{"formula": "Al (Debye function fitted to specific heat over a wide temperature range, calorimetric)", "source": "experimental", "Debye temperature [K]": 396}
{"formula": "TiO2 (P42/mnm, rutile, elastic)", "source": "experimental", "Debye temperature [K]": 781}
{"formula": "CdTe (cubic, 300 K)", "source": "experimental", "Debye temperature [K]": 162}
{"formula": "Sn38Sb8I8 (powder, inverse clathrate, diffraction)", "source": "experimental", "Debye temperature [K]": 159}